Q: What refractive index has been measured for Ca(UO2)2(AsO4)2(H2O)8 (at 589 nm, biaxial form, least principal value)?
A: 1.6.

Q: What refractive index has been measured for K2MnF5 (at 656 nm, least principal value)?
A: 1.4.

Task: give the experimental result for CaAl2Si2O8 (at 589 nm, biaxial negative form, middle principal value).
Answer: refractive index 1.6

Q: What refractive index has been measured for Ni (at 589.3 nm)?
A: 1.8.

Q: What refractive index has been measured for CaAl2O4 (at 589 nm, least principal value)?
A: 1.6.

Q: What refractive index has been measured for KBr (at 656.3 nm, cubic)?
A: 1.6.

Q: What refractive index has been measured for NiSO4(H2O)6 (at 656.3 nm, in the basal plane)?
A: 1.5.

Q: What refractive index has been measured for PbO (P4/nmm, litharge, average index)?
A: 2.6.

Task: give the experimental result for BaSO4 (powder, barite, pigment, single average value).
Answer: refractive index 1.6

Task: give the experimental result for CaSiO3 (at 589 nm, wollastonite, natural, near-ideal composition, greatest principal value).
Answer: refractive index 1.6

Task: give the experimental result for SnO2 (P42/mnm, at 589 nm, cassiterite, greatest principal value).
Answer: refractive index 2.1

Q: What refractive index has been measured for CaB6O10(H2O)5 (at 589 nm, gowerite, greatest principal value)?
A: 1.6.